Laboratory data

composition & method & pressure derivative of the bulk modulus \\
\hline
KBr (298 K) & experiment & 5.1 \\
CoO (298 K) & experiment & 3.9 \\
C60 (sc, 236 K) & experiment & 14 \\